Values from experiment

Experiment gives CdTe (F-43m, zinc blende, for Cd-Te) a bond length of 2.79 Å. Experiments find that Al2SiO5 (kyanite, mean, tetrahedral Si1 site, for Si-O) has a bond length of 1.635 Å. Experiment gives SrBe3O4 (Sr-O(2) bond, for Sr-O) a bond length of 2.71 Å. Experiment gives TiO2 (I41/amd, anatase, shorter Ti-O bond, for Ti-O) a bond length of 1.934 Å. Experiment gives La1.85Sr0.15CuO4 (shorter Cu-O bond, for Cu-O) a bond length of 1.89 Å. Experiment gives Nd0.5Sr0.5MnO3 (charge-ordered phase, long bond, for Mn-O, along [110], 10 K) a bond length of 2.021 Å. Experiment gives CaMgSi2O6 (diopside, shortest at M1 site, for Mg-O) a bond length of 2.051 Å. Experiments find that Si2ON2 (orthorhombic, for Si-O) has a bond length of 1.645 Å.